Laboratory data

formula	saturation magnetisation (measured) [T]
Co0.85Cr0.15 (P63/mmc, film, hcp, 215 nm film on Si, 298 K)	1.1